Laboratory data

Task: give the experimental result for SiO2 (α-tridymite, 298 K).
Answer: density 2.265 g/cm³

Task: give the experimental result for Eu (Im-3m, bcc, 293 K).
Answer: density 5.25 g/cm³

Task: give the experimental result for Ca11GaSb9 (orthorhombic, from X-ray cell, 130 K).
Answer: density 4.355 g/cm³

Q: What density has been measured for W (99.9% pure)?
A: 19.2 g/cm³.